Values from experiment

Measurements on Sr2RhO4 (I4/mmm, K2MgF4 type) yield a unit cell of a = 3.85 Å, c = 12.9 Å. By experiment, one obtains for BaSiF6 (R-3m) a unit cell of a = 7.185 Å, c = 7.01 Å. By experiment, one obtains for W2C (α, hexagonal) a unit cell of a = 2.994 Å, c = 4.724 Å. Measurements on Sb2O3 (valentinite, orthorhombic) yield a unit cell of a = 4.914 Å, b = 12.468 Å, c = 5.421 Å. Measurements on CeAl3 (P63/mmc, hexagonal, Mg3Cd type) yield a unit cell of a = 6.541 Å, c = 4.61 Å. Measurements on Na4Cs2U2(SiS4)2(Si2S8) (monoclinic) yield a unit cell of a = 16.664 Å, b = 9.711 Å, c = 9.116 Å. By experiment, one obtains for La2NiO4 a unit cell of a = 3.86 Å, c = 12.65 Å. By experiment, one obtains for Cu2MnSnS4 (tetragonal) a unit cell of a = 5.506 Å. Measurements on Cd2Bi2O4I2 (I4/mmm, LiBi3O4Cl2 type) yield a unit cell of a = 3.98 Å, c = 13.27 Å. Measurements on LiCo6Ge6 (P6/mmm) yield a unit cell of a = 5.048 Å, c = 7.729 Å. Measurements on SrSnO3 (perovskite) yield a unit cell of a = 4.033 Å. By experiment, one obtains for NaEr(MoO4)2 (I41/a, scheelite) a unit cell of a = 5.185 Å, c = 11.27 Å.